Experiments find that Cu2C2 (face-centered tetragonal, CaC2-like) has a density of 4.62 g/cm³.
Experiment gives LiBH4(NH3) (powder) a density of 0.673 g/cm³.
Experiments find that ZrC has a density of 6.57 g/cm³.
Experiments find that Ni (298 K) has a density of 8.908 g/cm³.
Experiment gives ZnAl2S4 (P63mc) a density of 2.6 g/cm³.
Experiment gives LiAlH4 a density of 0.9 g/cm³.
Experiments find that Al2(PO4)(VO4)(H2O)8 (schoderite, monoclinic, calculated from X-ray cell) has a density of 1.931 g/cm³.
Experiments find that Be (298 K) has a density of 1.846 g/cm³.
Experiment gives Ta2O5 (orthorhombic) a density of 8 g/cm³.
Experiments find that Bi0.9Eu0.1FeO3 (ceramic, X-ray density, nominal composition, minor impurity phases present) has a density of 8.309 g/cm³.
Experiments find that B4C (ceramic, technical ceramic) has a density of 2.5 g/cm³.
Experiments find that TiC0.96 has a density of 4.93 g/cm³.
Experiment gives Ge (300 K) a density of 5.3235 g/cm³.
Experiment gives TiB2 (P6/mmm, AlB2 type) a density of 4.5 g/cm³.
Experiment gives Be (hcp) a density of 1.85 g/cm³.
Experiments find that La0.95Dy0.05Mn0.95Zn0.05O3 (Pnma, polycrystal, orthorhombic Pbnm) has a density of 6.84 g/cm³.
Experiment gives KAl(SeO4)2(H2O)12 a density of 1.986 g/cm³.
Experiments find that Zr0.949Y0.051O1.974 (ceramic, tetragonal, 4.7 wt% yttria, 99% dense, sintered with alumina aid) has a density of 6.05 g/cm³.
Experiments find that Pd8As3 (stillwaterite, calculated from X-ray cell) has a density of 10.96 g/cm³.
Experiment gives V12P7 (P63/m, anti-Th7S12 type) a density of 5.6 g/cm³.
Experiment gives Mn(ClO4)2(H2O)6 (298 K) a density of 2.1 g/cm³.
Experiment gives Ir (cubic) a density of 22.65 g/cm³.
Experiment gives KBr (298 K) a density of 2.74 g/cm³.
Experiment gives Ge0.05As0.3Se0.65 (amorphous) a density of 4.538 g/cm³.